Laboratory data

As measured, CrB2 (AlB2 type, for Cr-B) is found to have a bond length of 2.3 Å. BP (zincblende, for B-P, 298 K) was studied experimentally, and its bond length equals 1.965 Å.